## Te (293 K)
Measured results
heat capacity: 25.5 J/(mol K)

## La (hexagonal, 298 K)
Measured results
heat capacity: 26.2 J/(mol K)

## Sn (commercial purity, 298 K)
Measured results
heat capacity: 26.4 J/(mol K)

## FeS (P-62c, troilite, 298 K)
Measured results
heat capacity: 50.49 J/(mol K)

## LiF
Measured results
heat capacity: 40.6 J/(mol K)

## B4C
Measured results
heat capacity: 49.8 J/(mol K)

## BP (cubic)
Measured results
heat capacity: 29.6 J/(mol K)

## C (graphite, 293 K)
Measured results
heat capacity: 8.232 J/(mol K)

## BN (cubic (β))
Measured results
heat capacity: 16.6 J/(mol K)

## Zn (mean over 0 to 100 °C, 273 to 373 K)
Measured results
heat capacity: 25.5 J/(mol K)

## PdO (298 K)
Measured results
heat capacity: 31.4 J/(mol K)

## Al (Fm-3m, fcc)
Measured results
heat capacity: 24.26 J/(mol K)

## Pt (preheated to 1600 C and slowly cooled, smoothed data, 273 K)
Measured results
heat capacity: 25.86 J/(mol K)

## Ag (Fm-3m, fcc, 298 K)
Measured results
heat capacity: 25.36 J/(mol K)

## Ca (Fm-3m, α, fcc, 298 K)
Measured results
heat capacity: 25.31 J/(mol K)

## Cu (300 K)
Measured results
heat capacity: 24.5 J/(mol K)

## Mn (α, 298 K)
Measured results
heat capacity: 26.37 J/(mol K)

## Ca
Measured results
heat capacity: 25 J/(mol K)

## Pr (300 K)
Measured results
heat capacity: 27.3 J/(mol K)

## Mg3Sb2 (298 K)
Measured results
heat capacity: 124 J/(mol K)

## Mg2SiO4 (olivine, 298 K)
Measured results
heat capacity: 119.2 J/(mol K)

## Cu2GeS3 (300 K)
Measured results
heat capacity: 151 J/(mol K)

## Cu
Measured results
heat capacity: 25.8 J/(mol K)

## Ca5(PO4)3F (298.15 K)
Measured results
heat capacity: 375.93 J/(mol K)

## Zn
Measured results
heat capacity: 25.49 J/(mol K)

## SeCl4 (298.15 K)
Measured results
heat capacity: 133.8 J/(mol K)

## Ti3O5 (298.15 K)
Measured results
heat capacity: 150.8 J/(mol K)

## Pb (Fm-3m, fcc, 298 K)
Measured results
heat capacity: 26.51 J/(mol K)

## AgI (from polynomial fit to data, 298 K)
Measured results
heat capacity: 54.422 J/(mol K)

## Pb2SiO4
Measured results
heat capacity: 146.9 J/(mol K)

## LiOH(H2O)
Measured results
heat capacity: 80 J/(mol K)

## SrO (298 K)
Measured results
heat capacity: 45.241 J/(mol K)